Measured properties

According to lab measurements, V (heat of atomization at 25 C, 298 K) has a cohesive energy of 122.75 kcal/mol. According to lab measurements, Ir (heat of atomization) has a cohesive energy of 159.9 kcal/mol. According to lab measurements, Cr (Im-3m, bcc, heat of sublimation) has a cohesive energy of 95 kcal/mol. According to lab measurements, Ba (heat of atomization, 300 K) has a cohesive energy of 42.5 kcal/mol.